| composition | unit cell, experimental |
|---|---|
| K0.70Na0.36Ca0.01Cu6.97Fe0.02Al0.98Si9O24(OH)6(H2O)3.09 (ajoite) | a = 13.64 Å, b = 14.51 Å, c = 13.62 Å |
| Al5Ni2Zr (tetragonal) | c = 14.44 Å |
| Tl2MoCl6 (Fm-3m, K2PtCl6 type) | a = 9.84 Å |
| Cs2ZrCl6 (Fm-3m, cubic) | a = 10.41 Å |
| Ni3Sn (Fm-3m, Fe3Al type (D0_3)) | a = 5.98 Å |
| Fe2Mo (P63/mmc, MgZn2 type) | a = 4.75 Å, c = 7.73 Å |
| Pb0.944Cd0.056Te (300 K) | a = 6.44 Å |
| DyAl2 (Fd-3m, MgCu2 type) | a = 7.83 Å |
| Er2Si2O7 (powder, type D (monoclinic)) | a = 5.59 Å, b = 10.79 Å, c = 4.69 Å |
| Pb(VO)2(PO4)2(H2O)3 | a = 10.34 Å, b = 7.58 Å, c = 12.6 Å |
| Mn (I4/mmm, γ (A6), face-centred tetragonal cell; phase listed as stable above 1191 C) | a = 3.77 Å, c = 3.52 Å |
| Li3AmO4 (tetragonal) | a = 4.46 Å, c = 8.36 Å |
| Mn2Er8Si6O26 (apatite) | a = 9.3 Å, c = 6.65 Å |
| CO (P63/mmc, β, 63 K) | a = 4.14 Å |
| Cr2S3 (R-3, rhombohedral) | a = 5.94 Å, c = 16.68 Å |
| Ba2GeO4 (orthorhombic) | a = 7.74 Å, b = 5.88 Å, c = 10.35 Å |